Laboratory data

compound & method & density [g/cm³] \\
\hline
NdB4 (tetragonal) & experiment & 5.8 \\
BeO (fiber or wire, from specific gravity) & experiment & 3 \\
NH4Al(SO4)2(H2O)12 (Pa-3, calculated from X-ray cell) & experiment & 1.6 \\
AlSb (zincblende, 300 K) & experiment & 4.3 \\
ZrC (cubic, 293 K) & experiment & 6.7 \\
InPrS3 (Pbam, orthorhombic) & experiment & 4.9 \\
Tl (298 K) & experiment & 12 \\
Fe2O3 (γ, maghemite, defect inverse spinel) & experiment & 4.9 \\
Ca3Al2(OH)12 (Ia-3d, katoite, synthetic, X-ray density) & experiment & 2.5 \\
Sb2S3 (amorphous) & experiment & 4.2 \\
Cu2BaGeS4 (trigonal, from lattice parameters) & experiment & 4.5 \\
CaHPO4 (P-1, monetite, measured specific gravity) & experiment & 2.9 \\
SrAl3(PO4)2(OH)5(H2O) (goyazite) & experiment & 3.2 \\
Al2S3 & experiment & 2.4 \\
K4Sn4Se10(H2O)4.5 (rhombohedral, calculated from lattice parameters) & experiment & 3.5 \\
(NH4)2PtCl6 (Fm-3m, I1_1 cubic) & experiment & 3.1 \\
Ba2BiInS5 (Cmc21, X-ray density, 293 K) & experiment & 5.1 \\
Cd(Hg2)2Hg3O4(CrO4)2 (P-1, X-ray density, 298 K) & experiment & 8.2 \\
CaO (Fm-3m, rock salt, 298 K) & experiment & 3.3 \\
Pd73Sn14Te13 (tetragonal, high-temperature modification, calculated from X-ray cell) & experiment & 11 \\
GeF2 (orthorhombic, 298 K) & experiment & 3.6 \\
Pr3Ga5O12 (Ia-3d, garnet) & experiment & 6.4 \\
Li (Im-3m, bcc, given as specific gravity, 273 K) & experiment & 0.5 \\
La2S3 (cubic, theoretical density) & experiment & 5 \\
RbBr (140 K) & experiment & 3.4 \\
KCr(SO4)2(H2O)12 (85 K) & experiment & 1.8 \\
Ca6Al2N6 (monoclinic, calculated from X-ray cell) & experiment & 3 \\
MnBr2 & experiment & 4.4 \\
K2S3 & experiment & 2.1 \\
SiO2 (amorphous, silica glass, transparent silica glass) & experiment & 2.2 \\
InSb (F-43m, zincblende, 300 K) & experiment & 5.8 \\
AlN (P63mc, wurtzite, 298 K) & experiment & 3.3 \\